Values from experiment

composition	temperature slope of the gap (experimental) [meV/K]
MgSiP2 (main feature of spectrum, photoconductivity, 77 to 300 K)	-0.45
Si (300 K)	-0.23
InSb (optical absorption edge, 80 to 300 K)	-0.28
ZnSe	-0.45
C (Fd-3m, diamond, 300 K)	-0.05
Si (amorphous, film, optical gap, CVD film, approximate, optical absorption, 273 to 773 K)	-0.5
InAs (F-43m, zincblende, 100 to 300 K)	-0.28
SbSI (paraelectric, above the Curie temperature, absorption)	-0.7
GaAs (F-43m, zinc blende, 300 K)	-0.45
AgGaGeS4 (100 to 300 K)	-0.85
SiC (α, 300 K)	-0.33
GaSb (direct gap, Faraday rotation, 77 to 296 K)	-0.37